Measured properties

Researchers measured NaCaBeSi2O6F (leucophanite) and found that its density is 3 g/cm³. When AlBr3 (291 K) is measured, the density is 3.2 g/cm³. When Fe (polycrystal, tube 2) is measured, the density is 7.8 g/cm³. Researchers measured Ag (100 K) and found that its density is 11 g/cm³. When Ca3Fe2(OH)12 is measured, the density is 2.8 g/cm³. When Fe2O3 (R-3c, hematite, approximate specific gravity of mineral) is measured, the density is 5.1 g/cm³. When AlN (ceramic, sintered substrate, about 99% dense) is measured, the density is 3.2 g/cm³. Researchers measured Fe2P (hexagonal, theoretical density) and found that its density is 6.9 g/cm³. Researchers measured Sn (grey tin (α)) and found that its density is 5.8 g/cm³. When Ce5Si3 is measured, the density is 6.1 g/cm³. Researchers measured SiO2 (quartz, specific gravity, citrine and smoky quartz) and found that its density is 2.6 g/cm³. When MnS (Fm-3m, alabandite, given as specific gravity, natural mineral) is measured, the density is 4 g/cm³. When Al (fiber or wire, from specific gravity) is measured, the density is 2.7 g/cm³. Researchers measured I2 (initial density of shock-wave samples) and found that its density is 4.9 g/cm³. When GaSb (293 K) is measured, the density is 5.6 g/cm³. Researchers measured SrAl and found that its density is 2.8 g/cm³. Researchers measured Ca10(Si2O7)2(SiO4)(OH)2Cl2 (C2/c, rustumite, measured specific gravity) and found that its density is 2.9 g/cm³. Researchers measured KNaCaY2Si6O12(OH)10(H2O)4 (ashcroftine) and found that its density is 2.6 g/cm³. When KAlSi3O8 (orthoclase, specific gravity) is measured, the density is 2.6 g/cm³. When VSi2 is measured, the density is 4.6 g/cm³. When CuSO4(H2O)5 (chalcanthite) is measured, the density is 2.2 g/cm³. When PCl5 (293 K) is measured, the density is 2.1 g/cm³. When HgO (montroydite, orthorhombic) is measured, the density is 11 g/cm³. When SiC (ceramic, indicative value) is measured, the density is 3.2 g/cm³. Researchers measured SnO2 (P42/mnm, cassiterite, specific gravity of natural mineral) and found that its density is 7 g/cm³. When Ca2(HPO4)(SO4)(H2O)4 (Cc, ardealite, from X-ray cell) is measured, the density is 2.3 g/cm³. When Pb22Sb26S61 (launayite) is measured, the density is 6 g/cm³. Researchers measured Co86.5P13.5 (amorphous, electrodeposited foil) and found that its density is 7.9 g/cm³. Researchers measured Cu0.53Ni0.47 (wrought) and found that its density is 8.9 g/cm³. When AgLuTe2 (trigonal, CuScS2 type) is measured, the density is 8.1 g/cm³. When SiO2 (α-quartz, from specific gravity) is measured, the density is 2.6 g/cm³. When Na2Ca(SO4)2 (C2/c, glauberite, from unit cell) is measured, the density is 2.8 g/cm³.